Experiment gives CuAlS2 (chalcopyrite, approximate) a band gap of 3.5 eV. Experiment gives CuGaSe2 (I-42d, chalcopyrite, direct) a band gap of 1.68 eV. Experiments find that Bi2Se3 (rhombohedral) has a band gap of 0.28 eV. Experiment gives Zn0.3Cd0.7O (film, film grown by plasma-enhanced MOCVD at low temperature) a band gap of 1.85 eV.